Measured properties

- CaSiO3 (β, 298 K): formation enthalpy (measured) -1567.3 kJ/mol
- Ca3B2O6 (298 K): formation enthalpy (measured) -3421.3 kJ/mol